{"formula": "ZrNiSn (polycrystal, half-Heusler, isotropic polycrystal, printed as c44)", "source": "experimental", "shear modulus [GPa]": 85}
{"formula": "Al (298 K)", "source": "experimental", "shear modulus [GPa]": 26.5}
{"formula": "CsPbCl3 (Pm-3m, cubic perovskite, isotropic Hill average from single-crystal elastic constants, 323 K)", "source": "experimental", "shear modulus [GPa]": 5.67}
{"formula": "Sn (isotropic aggregate, extrapolated to 0 K, averaged literature data, 0 K)", "source": "experimental", "shear modulus [GPa]": 24.61}
{"formula": "LaFe4Sb12 (Im-3, skutterudite, 99% dense, 298 K)", "source": "experimental", "shear modulus [GPa]": 57}
{"formula": "KNa3Al4Si4O16 (nepheline, hexagonal, Hill average of single-crystal stiffnesses, 298 K)", "source": "experimental", "shear modulus [GPa]": 33.2}
{"formula": "Al2O3 (corundum)", "source": "experimental", "shear modulus [GPa]": 162}
{"formula": "Mg2SiO4 (wadsleyite (β), anhydrous, 298 K)", "source": "experimental", "shear modulus [GPa]": 115}